Experimental results

According to lab measurements, ZnO (film, 3.4e+17 carriers per cm³, n-type, annealed at 800 C, c-axis-oriented film, in the basal plane, Hall, 300 K) has an electron mobility of 23.2 cm²/(V s).

In the laboratory, InP (low-field, very pure material, approximate, 300 K) shows an electron mobility of 5700 cm²/(V s).

In the laboratory, GaAs (semi-insulating, Cr-doped, Hall, 296 K) shows an electron mobility of 4600 cm²/(V s).

In the laboratory, AlAs (3e+17 carriers per cm³, n-type, VPE, highest value) shows an electron mobility of 280 cm²/(V s).

According to lab measurements, Ge (n-type, 11.5 ohm cm, Hall factor 3pi/8, Hall, 298 K) has an electron mobility of 3170 cm²/(V s).

According to lab measurements, InP has an electron mobility of 4800 cm²/(V s).

According to lab measurements, GaAs (semi-insulating, undoped, Hall, 420 K) has an electron mobility of 3600 cm²/(V s).

According to lab measurements, SnO2 (film, 1.5e+20 carriers per cm³, F-doped, textured, VU-type) has an electron mobility of 56 cm²/(V s).

According to lab measurements, Ga2O3 (C2/m, film, 1.7e+20 carriers per cm³, β, Si-doped, homoepitaxial PLD film on (010) Ga2O3, average, Hall) has an electron mobility of 26.5 cm²/(V s).

According to lab measurements, PbS (maximum value, Hall, 77 K) has an electron mobility of 11000 cm²/(V s).

According to lab measurements, GaP (film, 1e+16 carriers per cm³, n-type, LPE layer, no Ga2O3 added, Hall, 300 K) has an electron mobility of 124 cm²/(V s).

In the laboratory, In2O3 (film, 2e+20 carriers per cm³, Sn-doped (ITO, sputtered from 97:3 In2O3:SnO2 target), about 110 nm thick on glass, Hall, 298 K) shows an electron mobility of 35 cm²/(V s).

According to lab measurements, GaAs (film, 8.8e+16 carriers per cm³, n-type, Si-doped epitaxial layer, 293 K) has an electron mobility of 4550 cm²/(V s).

According to lab measurements, ZnO (film, 2.3e+20 carriers per cm³, Ga-doped, sputtered at 2.2 mTorr) has an electron mobility of 6.4 cm²/(V s).

According to lab measurements, SiC (F-43m, zincblende) has an electron mobility of 510 cm²/(V s).

In the laboratory, Fe3O4 (film, 1.2e+22 carriers per cm³, effective, 41 nm epitaxial film, slope at 30 T, Hall, 295 K) shows an electron mobility of 0.065 cm²/(V s).